Measured properties

- ZnTe (second of two listed transitions): transition pressure (measured) 12 GPa
- UN (Fm-3m, rock salt, to rhombohedrally distorted rock salt type): transition pressure (measured) 29 GPa
- KCN (between modifications II and III, 423 K): transition pressure (measured) 2.1 GPa
- Ti (Cmcm, γ (orthorhombic, distorted hcp), to orthorhombic delta (Cmcm), on compression, no pressure medium, approximate, 298 K): transition pressure (measured) 145 GPa
- Al2O3 (R-3c, corundum, to Rh2O3-II type, 1200 K): transition pressure (measured) 95 GPa
- GaAs (semiconductor to metallic phase, 298 K): transition pressure (measured) 18 GPa
- Y (hR24, to mS4): transition pressure (measured) 99 GPa
- MnO (unidentified intermediate phase, approximate, to B8 NiAs structure, on compression, 298 K): transition pressure (measured) 120 GPa
- FeO (Fm-3m, rock-salt (B1), to rhombohedrally distorted rock-salt (rB1), 298 K): transition pressure (measured) 16 GPa
- HBr (molecular, to atomic lattice): transition pressure (measured) 42 GPa
- BeSe (ZnS type, to NaCl or NiAs type (coordination 4 to 6)): transition pressure (measured) 56 GPa
- H2O (ice VI, to ice VII, 313.15 K): transition pressure (measured) 2.2 GPa
- Yb (fcc, to bcc, approximate): transition pressure (measured) 4 GPa
- PbO (P4/nmm, litharge, to massicot, 298 K): transition pressure (measured) 0.54 GPa
- RbCl (Fm-3m, B1, to B2): transition pressure (measured) 0.55 GPa
- TbVO4 (I41/amd, zircon, to scheelite-type): transition pressure (measured) 6.4 GPa